In2O3 (film, cubic, direct, spray-pyrolysed, 0.03 mol/l In in solution, Tauc plot) by measurement -> optical gap 3.2 eV
As2Se3 (amorphous, Tauc plot) by measurement -> optical gap 1.8 eV
Mg0.10Zn0.90O (P63mc, film, wurtzite, transmittance Tauc plot) by measurement -> optical gap 3.6 eV
Fe2O3 (R-3c, α, hematite, corundum structure, optical absorption) by measurement -> optical gap 1.9 eV
La0.03Co0.03Na0.97Nb0.97O3 (Pbcm, powder, orthorhombic Pbcm, direct, nominal composition, UV-visible absorption) by measurement -> optical gap 2.7 eV
HgCr2S4 (optical absorption edge, 280 K) by measurement -> optical gap 1.4 eV
WSe2 (p-type, approximate) by measurement -> optical gap 1.3 eV
CuInSe2 (film, chalcopyrite, direct, approximate value, film formed at 400 °C, absorbance) by measurement -> optical gap 1.0 eV
Zn0.85Cd0.15Se (approximate one-photon absorption edge) by measurement -> optical gap 2.6 eV
SrTi0.995Mn0.005O3 (powder, 0.5% dopant, visible absorption edge involving dopant levels in the gap, not the host gap, diffuse reflectance) by measurement -> optical gap 2.7 eV
Ga2O3 (C2/m, film, β, polycrystalline film, 298 K) by measurement -> optical gap 4.9 eV
CdAs2 (E perpendicular to c, apparent absorption edge, polarized optical absorption, in the basal plane) by measurement -> optical gap 1.0 eV
CdS (film, direct, air annealed, chemical bath pH 10.5, optical transmission) by measurement -> optical gap 2.2 eV
TiO2 (I41/amd, film, anatase, indirect, sol-gel film annealed at 500 C, UV-vis absorption Tauc plot) by measurement -> optical gap 3.2 eV
ZnO (powder, absorption edge, in Cu/ZnO catalyst system, diffuse reflectance spectroscopy) by measurement -> optical gap 3.2 eV
Ba0.85Ca0.15Zr0.1Ti0.9O3 (ceramic, direct, (αhν)^2 plot, UV-visible Tauc plot) by measurement -> optical gap 3.1 eV
Bi12TiO20 (sillenite, approximate absorption edge) by measurement -> optical gap 2.9 eV
V2O5 (film, direct allowed fit, spray pyrolysis at 673 K) by measurement -> optical gap 2.0 eV
Si0.7Ge0.3 (amorphous, film, hydrogenated, Tauc gap) by measurement -> optical gap 1.5 eV